Reported measurements

formula, source, unit cell
WO2Cl2, experimental, "a = 3.887 Å, b = 13.902 Å, c = 3.842 Å"
"Mn2Er8(SiO4)6O2 (P63/m, apatite)", experimental, "a = 9.3 Å, c = 6.65 Å"
"GeSe0.75Te0.25 (hexagonal, short-c polytype)", experimental, "a = 3.82 Å, c = 15.62 Å"
"TmNi2B2C (I4/mmm, powder, 11B-enriched, 5 K)", experimental, "a = 3.49 Å, c = 10.628 Å"
La2O3 (hexagonal), experimental, "a = 3.938 Å, c = 6.142 Å"
NaAl11O17 (D5_6), experimental, "a = 5.59 Å, c = 22.5 Å"
"HoBa2Cu3O6.71 (orthorhombic, as prepared under 1 atm O2)", experimental, "a = 3.822 Å, b = 3.888 Å, c = 11.67 Å"
Cu3HgPbBiSe5 (petrovicite), experimental, "a = 16.176 Å, b = 14.684 Å, c = 4.331 Å"
"TiP (P63/mmc, AsTi type)", experimental, a = 3.499 Å
GdS2, experimental, "a = 7.83 Å, c = 7.96 Å"
PbBi2S4 (galenobismutite), experimental, a = 11.802 Å
"HoRu3B2 (P6/mmm, hexagonal CeCo3B2 type)", experimental, c = 3.017 Å
"DyFe6Ge6 (P6/mmm, YCo6Ge6 type)", experimental, "a = 5.108 Å, c = 4.044 Å"
Ca2(HSiO4)(OH) (α-dicalcium silicate hydrate), experimental, "a = 9.476 Å, b = 9.198 Å, c = 10.648 Å"
AuPb3 (tetragonal), experimental, "a = 11.958 Å, c = 5.878 Å"
"MnO (Fm-3m, powder, NaCl structure, chemical unit cell)", experimental, a = 4.43 Å
"PdSn2 (tetragonal, low-temperature)", experimental, "a = 6.49 Å, c = 24.378 Å"
GdCo3.25Al1.75, experimental, "a = 5.05 Å, c = 4.07 Å"
"TmMnO3 (orthorhombic, prepared at high pressure)", experimental, "a = 5.23 Å, b = 5.81 Å, c = 7.32 Å"
CaAl0.5Ta0.5O3 (monoclinic perovskite), experimental, "a = 3.81 Å, b = 3.8 Å, c = 3.81 Å"
Pd7Se2 (twinned crystals), experimental, "a = 9.462 Å, b = 5.354 Å, c = 5.501 Å"
"ZnMg2Sb2 (P-3m1, D5_2)", experimental, c = 7.15 Å
"GdBa2Cu3O6.52 (tetragonal, annealed under vacuum at 450 C)", experimental, "a = 3.877 Å, c = 11.81 Å"
Li2ZrN2 (P-3m1), experimental, "a = 3.282 Å, c = 5.46 Å"